Experiments find that CrVF5 (monoclinic, 298 K) has a monoclinic angle β of 125 °. Experiment gives RbAu(CN)2 a monoclinic angle β of 108 °. Experiments find that Mg(NH2BH3)2(NH3) (monoclinic) has a monoclinic angle β of 94.074 °. Experiment gives BaFe0.455Nb0.455Ti0.09O3 (ceramic, monoclinic, 298 K) a monoclinic angle β of 90.17 °.